Values from experiment

Task: give the experimental result for Mn (298 K).
Answer: bulk modulus 119 GPa

Q: What bulk modulus has been measured for BN (F-43m, cubic)?
A: 387 GPa.

Task: give the experimental result for MgO (adiabatic, isotropic average from single-crystal moduli, 300 K).
Answer: bulk modulus 163.9 GPa

Q: What bulk modulus has been measured for SrMoO4 (adiabatic, Hill average from single-crystal elastic constants, 298 K)?
A: 69.86 GPa.

Q: What bulk modulus has been measured for NaF (Fm-3m, rock salt, adiabatic, from single-crystal elastic constants, 298 K)?
A: 48.3 GPa.

Q: What bulk modulus has been measured for MoSi2 (I4/mmm, tetragonal, sample density 5.991 g/cm3, about 96% dense)?
A: 191.8 GPa.

Task: give the experimental result for AlH3.
Answer: bulk modulus 40 GPa

Q: What bulk modulus has been measured for SiO2 (amorphous)?
A: 35.4 GPa.